Values from experiment

[experimental] BaFe12O19 (P63/mmc, M-type hexaferrite): saturation magnetisation = 0.45 T
[experimental] Fe0.942Si0.058 (composition converted from wt% Si): saturation magnetisation = 2.05 T